Laboratory data

When W0.97Re0.03 (polycrystal, bcc, as wrought, 293 K) is measured, the Young's modulus is 403 GPa.
Researchers measured SiC (F-43m, sphalerite) and found that its Young's modulus is 470 GPa.
Researchers measured Th (polycrystal, approximate value, 573 K) and found that its Young's modulus is 68.65 GPa.
When Co (ε, hexagonal) is measured, the Young's modulus is 210 GPa.
When Fe3O4 (polycrystal, cubic, polycrystal average from single-crystal data, 293 K) is measured, the Young's modulus is 230 GPa.
When Nb (quasi-isotropic, 298 K) is measured, the Young's modulus is 103.07 GPa.
When B2O3 (amorphous) is measured, the Young's modulus is 15.8 GPa.
Researchers measured Tb (polycrystal, 298 K) and found that its Young's modulus is 57 GPa.
Researchers measured Au (interconnect wire) and found that its Young's modulus is 73 GPa.
When C (Fd-3m, diamond, along [111], 300 K) is measured, the Young's modulus is 1160 GPa.
When Si3N4 (ceramic) is measured, the Young's modulus is 310.2 GPa.
When Al2O3 (R-3c, sapphire, along filament axis) is measured, the Young's modulus is 462 GPa.
When BeO (ceramic, 1273 K) is measured, the Young's modulus is 296 GPa.
When Ca3(PO4)2 (ceramic, β, fully dense) is measured, the Young's modulus is 130 GPa.
Researchers measured Ru (hcp, 293 K) and found that its Young's modulus is 476 GPa.
Researchers measured Th (polycrystal, approximate value, 298 K) and found that its Young's modulus is 78.45 GPa.
Researchers measured Ni (Fm-3m, fcc, 298 K) and found that its Young's modulus is 224 GPa.
When Al2O3 (polycrystal) is measured, the Young's modulus is 339 GPa.
Researchers measured C (diamond, 298 K) and found that its Young's modulus is 1020 GPa.
When Ni (99.87% pure) is measured, the Young's modulus is 215.75 GPa.
When Zr is measured, the Young's modulus is 96 GPa.
When TiSi2 is measured, the Young's modulus is 250 GPa.
When TiO2 is measured, the Young's modulus is 287 GPa.
When AlN (representative bulk value) is measured, the Young's modulus is 330 GPa.